Values from experiment

In the laboratory, Fe2O3 (R-3c, hematite, antiferromagnetic phase, for Fe, 77 K) shows a hyperfine field of 54.2 T.